Values from experiment

- YB66 (cubic, theoretical density): density (experimental) 2.48 g/cm³
- NdB6 (cubic, theoretical density from lattice): density (experimental) 4.95 g/cm³
- Mg2CO3(OH)2(H2O)3 (artinite, 293 K): density (experimental) 2.02 g/cm³
- AlSiO3OH (phase Egg): density (experimental) 3.84 g/cm³
- Er4S3(Si2O7) (tetragonal, from X-ray lattice parameters): density (experimental) 6.813 g/cm³
- MgV3O8 (orthorhombic, from X-ray cell): density (experimental) 3.42 g/cm³
- Co2Mn3O8 (Pmn21, orthorhombic): density (experimental) 5.13 g/cm³
- Li4GeS4 (orthorhombic, X-ray density): density (experimental) 2.248 g/cm³
- Si3N4 (ceramic, hot pressed, typical grade, 298 K): density (experimental) 3.2 g/cm³
- Ca2Al4Si4O16(H2O)9 (P21/c, gismondine, calculated from cell and formula): density (experimental) 2.28 g/cm³
- NiTh(NO3)6(H2O)8 (P21/c): density (experimental) 2.52 g/cm³
- CaAl2Si3O10(H2O)3 (scolecite): density (experimental) 2.27 g/cm³
- Be3Al2Si6O18 (beryl, flux-grown synthetic emerald, Cr-doped): density (experimental) 2.67 g/cm³
- NaMnSb (P4/nmm, Cu2Sb type, measured density): density (experimental) 4.39 g/cm³
- Cu (Fm-3m, native copper, calculated from X-ray cell): density (experimental) 8.93 g/cm³
- K2Cr2O7 (specific gravity): density (experimental) 2.69 g/cm³
- Tl (535 K): density (experimental) 11.6 g/cm³
- C (P63/mmc, graphite, 293 K): density (experimental) 2.22 g/cm³
- Al2Si2O5(OH)4 (Cc, nacrite, 298 K): density (experimental) 2.602 g/cm³
- Ga2S3: density (experimental) 3.74 g/cm³
- Cu2(UO2)2V2O8(OH)2(H2O)6 (P21/c, sengierite, from X-ray cell): density (experimental) 4.1 g/cm³
- ScF3 (R-3c): density (experimental) 2.62 g/cm³
- CaAl2Si2O8 (svyatoslavite): density (experimental) 2.687 g/cm³
- Bi2MoO6 (γ, observed density): density (experimental) 8.26 g/cm³
- HgS (cinnabar, approximate, 298 K): density (experimental) 8.18 g/cm³
- Al2O3 (293 K): density (experimental) 3.94 g/cm³
- FeO (300 K): density (experimental) 6 g/cm³
- AlO(OH) (diaspore, specific gravity): density (experimental) 3.4 g/cm³
- HgCl (I4/mmm, calomel, 299 K): density (experimental) 7.166 g/cm³
- YAlO3 (orthorhombic, Nd-doped, 2e20 cm-3): density (experimental) 5.35 g/cm³
- Ba3Mn2Fe24O41 (P63/mmc, Z-type hexaferrite): density (experimental) 5.33 g/cm³
- TiO2 (P42/mnm, rutile, from unit cell): density (experimental) 4.2743 g/cm³